According to lab measurements, Zr0.88Y0.24O2.12 (Fm-3m, cubic, typically 12% yttria) has a unit cell of a = 5.148 Å.

In the laboratory, Hf (α, hcp) shows a unit cell of a = 3.19 Å.

In the laboratory, Li13Sn5 (trigonal) shows a unit cell of a = 4.7 Å, c = 17.12 Å.

In the laboratory, LiScO2 (I41/amd, tetragonal, α-LiFeO2 type) shows a unit cell of a = 4.182 Å, c = 9.318 Å.

In the laboratory, NiCr2O4 (tetragonally distorted spinel) shows a unit cell of a = 8.248 Å, c = 8.454 Å.

According to lab measurements, TaS2 (R-3m, delta) has a unit cell of a = 3.34 Å, c = 35.94 Å.

In the laboratory, K2PbCu(NO2)6 (cubic cell) shows a unit cell of a = 10.66 Å.

In the laboratory, La3Ni2O6.35 (I4/mmm, Ruddlesden-Popper n=2) shows a unit cell of a = 3.874 Å, c = 20.055 Å.

In the laboratory, In0.49Ga0.51P shows a unit cell of a = 5.65 Å.

In the laboratory, CaSi (CrB type, Cmcm setting) shows a unit cell of a = 4.59 Å, b = 10.8 Å, c = 3.91 Å.

According to lab measurements, Nb6Cl12I2 (Pa-3) has a unit cell of a = 12.578 Å.

According to lab measurements, Tl2LiFeF6 (Fm-3m, cubic elpasolite, high-pressure form) has a unit cell of a = 8.329 Å.

In the laboratory, CdI2 (CdI2 type) shows a unit cell of c = 6.84 Å.

In the laboratory, LiTiO2 (Fm-3m, disordered NaCl type) shows a unit cell of a = 4.14 Å.

In the laboratory, Ga6SnTe10 (rhombohedral) shows a unit cell of c = 17.678 Å.

In the laboratory, LuB22C2N (trigonal) shows a unit cell of a = 5.614 Å.

In the laboratory, Fe7Si8O22(OH)2 (grunerite) shows a unit cell of a = 9.564 Å, b = 18.393 Å, c = 5.339 Å.

According to lab measurements, Ir (Fm-3m, fcc) has a unit cell of a = 3.833 Å.

In the laboratory, TiNI (FeOCl type) shows a unit cell of a = 3.941 Å, b = 3.515 Å, c = 8.955 Å.

In the laboratory, Cs2RbSiF7 (P4/mbm, K3SiF7 type) shows a unit cell of a = 8.198 Å, c = 6.019 Å.

In the laboratory, Sb2O3 (senarmontite, cubic, 299 K) shows a unit cell of a = 11.152 Å.

In the laboratory, CuF2(H2O)2 (298 K) shows a unit cell of a = 6.417 Å, b = 7.396 Å, c = 3.3 Å.

In the laboratory, Li0.5CoO2 (hexagonal phase II, electrochemically delithiated) shows a unit cell of c = 14.6 Å.

In the laboratory, AlTi3C (ordered fcc) shows a unit cell of a = 4.15 Å.